Experiment gives Cu (film, electrodeposited coating, microhardness) a Vickers hardness of 170 kgf/mm².
Experiment gives MoB2 (film, thermally sprayed coating) a Vickers hardness of 2350 kgf/mm².
Experiments find that Ti1.5ZrVNb (bcc) has a Vickers hardness of 383.1 kgf/mm².
Experiment gives TiC (microhardness) a Vickers hardness of 2900 kgf/mm².
Experiment gives Cr7C3 (load 0.05 kgf) a Vickers hardness of 2200 kgf/mm².
Experiment gives U (polycrystal, α, alpha-rolled, transverse specimen, 10-15 kg load) a Vickers hardness of 220 kgf/mm².
Experiments find that Nb (soft, sintered) has a Vickers hardness of 40 kgf/mm².
Experiment gives W2B5 (film, boride layer grown by boriding the metal) a Vickers hardness of 2660 kgf/mm².